Measurements on Hf3Cu2Zn (Fd-3m, eta (unfilled Ti2Ni type)) yield a unit cell of a = 11.84 Å.
By experiment, one obtains for Mo2N (γ, cubic) a unit cell of a = 4.158 Å.
By experiment, one obtains for Pr0.33NbO3 (orthorhombic perovskite) a unit cell of a = 3.91 Å, b = 3.92 Å, c = 7.77 Å.
By experiment, one obtains for NbGe0.67 (P63/mcm, Mn5Si3 type, possibly stabilised by carbon and oxygen impurities) a unit cell of a = 7.71 Å, c = 5.37 Å.
By experiment, one obtains for MgCuBi a unit cell of a = 6.26 Å.
Measurements on ZnAl2Se4 (I-4) yield a unit cell of a = 5.5 Å, c = 10.9 Å.
Measurements on N2H4(H2O) (trigonal) yield a unit cell of a = 4.873 Å, c = 10.94 Å.
By experiment, one obtains for KNbO3 (Pm-3m, cubic perovskite, high-temperature cubic phase) a unit cell of a = 4.021 Å.
By experiment, one obtains for (SnS)1.15TaS2 (orthorhombic misfit layer, SnS sublattice of misfit compound) a unit cell of b = 5.737 Å.
By experiment, one obtains for Sc13C10 (cubic) a unit cell of a = 8.526 Å.
By experiment, one obtains for TiCu4 (I4/m, α, D1a, MoNi4 type) a unit cell of a = 5.84 Å, c = 3.62 Å.
By experiment, one obtains for HAlSi2O6 (P43212, keatite type) a unit cell of a = 7.586 Å, c = 8.402 Å.
By experiment, one obtains for Na2Al2Si3O10(H2O)2 (natrolite) a unit cell of a = 18.35 Å, b = 18.7 Å, c = 6.61 Å.
Measurements on NdP3O9(H2O)5 yield a unit cell of a = 13.954 Å, b = 11.5 Å, c = 7.745 Å.
Measurements on Cu8GeS6 (F-43m, argyrodite-type, phase I (cubic), high-temperature phase, above about 330 K) yield a unit cell of a = 9.9 Å.
By experiment, one obtains for Ca4.5Al9Si27O72(H2O)27 (P63/mmc, erionite) a unit cell of a = 13.26 Å, c = 15.12 Å.
By experiment, one obtains for Mn2(AsO4)(OH) (sarkinite) a unit cell of a = 12.68 Å, b = 13.54 Å, c = 10.17 Å.
Measurements on AlB12 (γ-AlB12 type, orthorhombic) yield a unit cell of a = 16.573 Å, b = 17.51 Å, c = 10.144 Å.
Measurements on K2B4O7 (triclinic) yield a unit cell of c = 10.413 Å.
By experiment, one obtains for CeO2 (Fm-3m, powder, fluorite) a unit cell of a = 5.412 Å.
Measurements on RbIO3 (perovskite, cubic or pseudocubic cell) yield a unit cell of a = 4.53 Å.
By experiment, one obtains for Mg3B7O13Cl (F-43c, boracite, cubic, high-temperature phase, above 266 C) a unit cell of a = 12.1 Å.
By experiment, one obtains for Ba8Zn8Ge38 (clathrate type I, slow cooled, 298 K) a unit cell of a = 10.741 Å.
Measurements on MoC0.69 (Fm-3m, β-MoC1-x, fcc (B1), rapidly quenched) yield a unit cell of a = 4.266 Å.
By experiment, one obtains for GeBi4Te7 (trigonal) a unit cell of c = 23.91 Å.
By experiment, one obtains for USn0.6Ni4.4 a unit cell of a = 6.903 Å.
Measurements on Mn7SiO12 (I41/acd, braunite) yield a unit cell of a = 9.408 Å, c = 18.668 Å.
Measurements on YbGa3(BO3)4 (R3, polycrystal, dolomite-type superstructure, nominal starting composition) yield a unit cell of a = 4.726 Å, c = 15.43 Å.
By experiment, one obtains for KNbO2F (perovskite) a unit cell of a = 4.01 Å.
Measurements on GdCl3(H2O)6 (monoclinic) yield a unit cell of b = 6.525 Å.
Measurements on Au25Ge4Sn11Te60 (powder, cubic, laser-crystallized sputtered film, scraped off, 300 K) yield a unit cell of a = 2.995 Å.
Measurements on Kr (Fm-3m, fcc, low-temperature solid) yield a unit cell of a = 5.81 Å.